Measured properties

In the laboratory, Sn (tetragonal, for Ni, along a) shows an activation energy of diffusion of 0.56 eV.
In the laboratory, SiO2 (amorphous, film, implanted, N2 ambient, As below 5e20 cm-3, for As) shows an activation energy of diffusion of 4.7 eV.
In the laboratory, CoSi2 (Fm-3m, polycrystal, CaF2 type, for Co, 973 to 1373 K) shows an activation energy of diffusion of 2.8 eV.
In the laboratory, Ta (Im-3m, bcc, self-diffusion, component assigned to divacancy mechanism, for Ta) shows an activation energy of diffusion of 5.7 eV.
In the laboratory, Si (for Al) shows an activation energy of diffusion of 3.4 eV.
In the laboratory, Pb (for Pb) shows an activation energy of diffusion of 1.1 eV.
In the laboratory, AgI (γ, for Ag, 293 to 420 K) shows an activation energy of diffusion of 0.37 eV.
In the laboratory, ThO2 (Fm-3m, fluorite, for O) shows an activation energy of diffusion of 2.8 eV.